Going from lanthanum manganite (LaMnO3) to lead bismuth oxybromide (PbBiO2Br), the band gap rises from 1.1 eV to 2.47 eV.